Reported measurements

| formula | bond length [Å], measured |
|---|---|
| K2OsNCl5 (bond trans to the multiply bonded O or N, for Os-Cl) | 2.605 |
| Dy (P63/mmc, hcp, for Dy-Dy, 293 K) | 3.506 |
| Pd85Si15 (amorphous, glass, 14.5 at% Si, for Pd-Pd) | 2.78 |
| Co3(AsO4)2 (P21/c, As(1)-O(11), for As-O) | 1.685 |
| ZnF2 (P42/mnm, rutile, for Zn-F) | 2.04 |
| KAlSi3O8 (adularia, mean of 9 K-O, for K-O) | 2.96 |
| MnK2(SO4)2(H2O)4 (manganese-leonite, Mn(1) site, to water O, shortest, for Mn-O) | 2.188 |
| S (orthorhombic, within S8 ring molecule, for S-S) | 2.1 |
| Mn2ZrF8(H2O)6 (average Zr-F, eight-coordinate Zr, for Zr-F) | 2.11 |
| CuO (C2/c, for Cu-O) | 1.9509 |
| Cs3Re3Cl12 (for Re-Re) | 2.477 |
| Ho31O27(BO3)3(BO4)6 (mean in trigonal BO3 units, for B-O) | 1.4 |
| PbMo6Se8 (rhombohedral, intracluster d1, longer Mo-Mo bond in Mo6 octahedron, for Mo-Mo) | 2.734 |
| Hg3Cl2Se2 (for Hg-Cl) | 2.9 |
| PtI4 (shortest (terminal) of three M-X distances in the MX6 octahedron, for Pt-I) | 2.652 |
| Bi (rhombohedral, for Bi-Bi) | 3.09 |